Values from experiment

composition, source, bond length [Å]
"ZrSiO4 (I41/amd, zircon, shorter of two Zr-O distances, for Zr-O)", measured, 2.129
"NaCl (Fm-3m, rock-salt, extrapolated to static lattice, for Na-Cl)", measured, 2.78
"ZnF2(Pb5(CrO4)3SiO4)2 (P-1, hemihedrite, Cr(1)-O(3), for Cr-O)", measured, 1.67
"FeF2 (P42/mnm, rutile, four longer bonds of octahedron, for Fe-F)", measured, 2.12
"NaZn2(OH)(MoO4)2(H2O) (C2/m, shorter of two distances, for Na-O)", measured, 2.448
"Np(NpO2)2(SeO3)3 (Np(1) neptunyl bond, for Np-O)", measured, 1.861
"Mg3Cr2Al18 (Fd-3m, for Mg-Mg)", measured, 3.15
"Nd2Se3 (Th3P4 type, for Nd-Se)", measured, 3.052
"SiO2 (amorphous, first RDF peak, silica glass, for Si-O)", measured, 1.62
NpCo2 (for Np-Np), measured, 3.05
"Cr2MgO4 (Fd-3m, spinel, for Mg-O)", measured, 1.93
ZrS2 (for Zr-S), measured, 2.58
"Zr80Pt20 (icosahedral quasicrystal, for Zr-Zr)", measured, 3.23
"Nb3Sn (Pm-3n, A15, for Nb-Nb)", measured, 2.645
"(NH4)2Zn(SO4)2(H2O)6 (P21/c, Tutton salt, shortest of three metal-water distances (M-O9), for Zn-O)", measured, 2.07
"AlAs (F-43m, sphalerite (B3), for Al-As)", measured, 2.451
"Cu(OH)Cl (P21/c, monoclinic, for Cu-O)", measured, 2.01
"K2MnCl4(H2O)2 (I4/mmm, tetragonal, for Mn-O)", measured, 2.175
"NiF2 (P42/mnm, rutile, shorter of two Ni-F distances, for Ni-F)", measured, 1.98
"Ba6Ti17O40 (C2/c, average around Ti(6) site, for Ti-O)", measured, 1.931
"Cu2.94Mo6S8 (R-3, rhombohedral, shortest distance from M atom in site 1, for Cu-S)", measured, 2.349
"NH4SnF3 (average of three bonds, for Sn-F)", measured, 2.12
"KFe3(Si3Fe)O10(OH)2 (1M mica, mean over O and OH, octahedral M1 site, for Fe-O)", measured, 2.107
"Er3Fe5O12 (Ia-3d, garnet, tetrahedral Fe site, for Fe-O, 673 K)", measured, 1.868
"Co(NH3)6Co(CN)6 (mean metal-ammonia distance, for Co-N)", measured, 1.972
"Na3AlF6 (cryolite, cubic, Na1 site, 6-coordinated, high-temperature form, for Na-F)", measured, 2.21
"Eu4B4O11F2 (C2/c, shortest Eu-O at Eu1 site, for Eu-O, 293 K)", measured, 2.371
"NiS2 (Pa-3, pyrite, for S-S)", measured, 2.075
"Fe (Fm-3m, γ, fcc, for Fe-Fe, 1189 K)", measured, 2.578
"NH4I (CsCl type, distance between ammonium and halide ion centres, for NH4-I)", measured, 3.78
Cs2CuF6 (for Cu-F), measured, 1.757
"CaS (Fm-3m, powder, NaCl type, for Ca-S)", measured, 2.847